Q: What unit cell has been measured for Rb2TeBr6 (160 K)?
A: a = 10.713 Å.

Q: What unit cell has been measured for V2C (hexagonal, carbon-rich limit, 33.3 at.% C, 1450 C equilibration)?
A: a = 2.904 Å, c = 4.576 Å.

Task: give the experimental result for Zn3(PO4)2(H2O)4 (parahopeite).
Answer: unit cell a = 5.767 Å, b = 7.55 Å, c = 5.303 Å

Q: What unit cell has been measured for Ca9.02Nd0.98(PO4)5.1(SiO4)0.9F1.53O0.27 (P63/m, apatite)?
A: a = 9.394 Å, c = 6.901 Å.

Task: give the experimental result for TiCl3 (γ, AlCl3 type).
Answer: unit cell a = 6.168 Å

Task: give the experimental result for ZnS (P63mc, wurtzite).
Answer: unit cell a = 3.82 Å, c = 6.25 Å

Task: give the experimental result for Ni50Mn35.5In14.5 (5M (10M) modulated martensite, orthorhombic L2_1-style cell, average cell, satellite peaks unmatched).
Answer: unit cell a = 5.606 Å, b = 5.994 Å, c = 6.345 Å

Task: give the experimental result for BaBi4Ti4O15.
Answer: unit cell c = 41.9 Å

Task: give the experimental result for Ga3NiPr (powder, CeGa3Pt type).
Answer: unit cell a = 5.952 Å, b = 6.005 Å, c = 10.249 Å

Task: give the experimental result for Ba0.985La0.01TiO3 (powder, tetragonal).
Answer: unit cell a = 3.999 Å, c = 4.021 Å

Q: What unit cell has been measured for NaO2 (β, cubic pyrite-like, disordered O2 groups, 293 K)?
A: a = 5.49 Å.

Task: give the experimental result for Hf (P63/mmc, hcp).
Answer: unit cell a = 3.2 Å, c = 5.08 Å

Q: What unit cell has been measured for Ag2BaGeS4 (tetragonal)?
A: a = 6.834 Å.

Task: give the experimental result for CdSb (orthorhombic).
Answer: unit cell a = 6.471 Å, b = 8.253 Å

Task: give the experimental result for Al1.65Mn0.35SiO5 (andalusite, synthetic).
Answer: unit cell a = 7.914 Å, b = 7.926 Å, c = 5.604 Å

Task: give the experimental result for RhSi (MnP type).
Answer: unit cell a = 5.531 Å, b = 6.362 Å, c = 3.063 Å

Task: give the experimental result for FeSe (P63/mmc, NiAs type, composition may deviate from nominal).
Answer: unit cell a = 3.61 Å, c = 5.87 Å

Q: What unit cell has been measured for CaFe4(SO4)6(OH)2(H2O)20 (calciocopiapite)?
A: a = 7.44 Å, b = 18.79 Å, c = 7.22 Å.

Task: give the experimental result for BaTe (Fm-3m, B1).
Answer: unit cell a = 7.005 Å

Q: What unit cell has been measured for CdInSbS4 (cubic)?
A: a = 10.8 Å.

Task: give the experimental result for Al3C2B48 (orthorhombic, c = 10.16 A modification, twinned low-temperature form).
Answer: unit cell a = 6.17 Å, b = 12.63 Å, c = 10.16 Å

Q: What unit cell has been measured for Tb (α, hP2, 298 K)?
A: a = 3.606 Å, c = 5.697 Å.

Task: give the experimental result for ScFe2 (P63/mmc, MgNi2 type (C36)).
Answer: unit cell a = 4.974 Å, c = 16.29 Å

Task: give the experimental result for Ti (α, hcp).
Answer: unit cell c = 4.67 Å